ZrSiO4 (for Si-O) was studied experimentally, and its bond length equals 1.62 Å.
BaZrF6 (α, bridging F, shorter, for Zr-F) was studied experimentally, and its bond length equals 2.155 Å.
As measured, Eu2SiO4 (P21/c, monoclinic low-temperature form, β-Ca2SiO4 type, mean for tenfold-coordinated Eu(2), for Eu-O) is found to have a bond length of 2.86 Å.
As measured, Li4AmO5 (I4/m, tetragonal, shorter bond (4x), for Am-O) is found to have a bond length of 1.98 Å.
As measured, YAlO3 (Pnma, GdFeO3-type perovskite, mean over the BO6 octahedron, for Al-O) is found to have a bond length of 1.911 Å.
BaS (for Ba-S) was studied experimentally, and its bond length equals 3.194 Å.
Eu8Ga16Ge30 (β, clathrate, shortest guest-host distance, larger cage, for Eu-Ga/Ge) was studied experimentally, and its bond length equals 3.59 Å.
Ti3AlC (Pm-3m, perovskite, for Ti-Al) was studied experimentally, and its bond length equals 2.94 Å.
As measured, CrCl2(H2O)4 (for Cr-Cl) is found to have a bond length of 2.758 Å.
Ba0.27Sr0.75Nb2O5.78 (P4bm, tetragonal tungsten bronze, shortest Nb(1)-O(4a) distance, for Nb-O, 298 K) was studied experimentally, and its bond length equals 1.92 Å.
As measured, Fe2P (P-62m, Fe2P type, for Fe-P) is found to have a bond length of 2.22 Å.
Ti2S3 (R-3m, for Ti-S) was studied experimentally, and its bond length equals 2.44 Å.
As measured, AgBr (fcc, for Ag-Br) is found to have a bond length of 2.88 Å.
BeO (P63mc, zincite type, for Be-O) was studied experimentally, and its bond length equals 1.66 Å.
Th0.9Ge2 (oC12, for Th-Ge) was studied experimentally, and its bond length equals 3.06 Å.
LiZn2Mo3O8 (average over MoO6 octahedron, for Mo-O) was studied experimentally, and its bond length equals 2.058 Å.
As measured, Nd4Re2O11 (P42/n, shortest Re-O distance, for Re-O) is found to have a bond length of 1.894 Å.
As measured, RbCl (for Rb-Cl, 300 K) is found to have a bond length of 3.2986 Å.
P (Cmce, black phosphorus, orthorhombic, longer bond, between top and bottom of a layer, for P-P) was studied experimentally, and its bond length equals 2.244 Å.
As measured, ClF2SbF6 (within ClF2 cation, for Cl-F) is found to have a bond length of 1.58 Å.
As measured, CaSO4 (anhydrite, mean over SO4 tetrahedron, for S-O) is found to have a bond length of 1.472 Å.
As measured, Fe90Zr10 (amorphous, as-quenched, longer of two fitted subshells, for Zr-Fe, 298 K) is found to have a bond length of 2.72 Å.
GdFe2 (Laves phase, for Gd-Gd) was studied experimentally, and its bond length equals 3.2 Å.
As measured, NaPF6 (Fm-3m, powder, for P-F) is found to have a bond length of 1.58 Å.
Ar (Fm-3m, fcc, for Ar-Ar, 4 K) was studied experimentally, and its bond length equals 3.756 Å.
KClO3 (for Cl-O) was studied experimentally, and its bond length equals 1.48 Å.
As measured, BaS4O6(H2O)2 (other terminal S-SO3 bond, for S-S) is found to have a bond length of 2.13 Å.
Pb3(PO4)2 (C2/c, low-temperature monoclinic, P-O(1), for P-O) was studied experimentally, and its bond length equals 1.55 Å.
Se (amorphous, glassy, for Se-Se) was studied experimentally, and its bond length equals 2.3 Å.
SnSO4 (average of the three bonds in the pyramidal Sn(II) site, for Sn-O) was studied experimentally, and its bond length equals 2.26 Å.
As measured, FeCuCr4S8 (F-43m, powder, spinel, tetrahedral site, ordered cations, for Fe-S) is found to have a bond length of 2.349 Å.
As measured, Ca1.82Sr0.18CuO3 (Immm, shorter of two Cu-O distances, for Cu-O) is found to have a bond length of 1.89 Å.